Experiments find that Sn (solid-vapor, at the melting point) has a mean surface energy of 0.68 J/m².
Experiments find that Pt (crystal-vapour) has a mean surface energy of 3 J/m².
Experiments find that Nb (surface tension of solid tip, 1400 K) has a mean surface energy of 2.4 J/m².
Experiment gives Pb (Fm-3m, fcc) a mean surface energy of 0.56 J/m².
Experiments find that K has a mean surface energy of 0.12 J/m².
Experiments find that Cu (polycrystal) has a mean surface energy of 1.72 J/m².
Experiment gives Sn (423 K) a mean surface energy of 0.704 J/m².
Experiments find that Au (solid-vapour surface energy) has a mean surface energy of 1.4 J/m².